Task: give the experimental result for Na3As (Na3As type (DO18), three in-plane neighbours; two more at 299 pm, for Na-As).
Answer: bond length 2.94 Å

Task: give the experimental result for Pu (γ, face-centered orthorhombic, shortest of three neighbour distances, for Pu-Pu, 508 K).
Answer: bond length 3.026 Å

Q: What bond length has been measured for Cr (Im-3m, bcc, for Cr-Cr)?
A: 2.51 Å.

Task: give the experimental result for Nb6F15 (average M-M distance within the M6 cluster, for Nb-Nb).
Answer: bond length 2.8 Å

Task: give the experimental result for EuGdCuTe3 (Pnma, average over coordination polyhedron, for Gd-Te).
Answer: bond length 3.081 Å

Task: give the experimental result for K1.24Lu3Nb6Cl15O6 (mean within Nb6 cluster, for Nb-Nb).
Answer: bond length 2.913 Å

Q: What bond length has been measured for Cu2Ca2Si3O10(H2O)2 (kinoite, Cu(1) site, to O, square-planar bond, for Cu-O)?
A: 1.94 Å.

Task: give the experimental result for Ti2AlN (211 MAX phase, for Ti-Al).
Answer: bond length 2.823 Å

Q: What bond length has been measured for Tl2AlF5 (average over AlF6 octahedron, for Al-F)?
A: 1.84 Å.

Q: What bond length has been measured for KNCSe (for C-N)?
A: 1.17 Å.

Q: What bond length has been measured for AgMo6Te6 (C2/m, shortest of two Ag-Te distances, for Ag-Te)?
A: 2.881 Å.

Task: give the experimental result for BaBiO3 (C2/m, type 1 polymorph, monoclinic, average over six O around Bi1 site, for Bi-O, 298 K).
Answer: bond length 2.258 Å

Task: give the experimental result for K2SeO4 (Pnma, phase II, orthorhombic Pnam, Se-O(2), corrected for thermal vibration, for Se-O).
Answer: bond length 1.644 Å

Task: give the experimental result for NiS (R3m, millerite, natural crystal, about 1.6% Fe and 0.4% Co on Ni site, for Ni-S).
Answer: bond length 2.263 Å

Task: give the experimental result for Cs2TcNCl5 (equatorial Cl, cis to nitride, for Tc-Cl).
Answer: bond length 2.373 Å

Task: give the experimental result for Sb2O3 (senarmontite, for Sb-O).
Answer: bond length 1.977 Å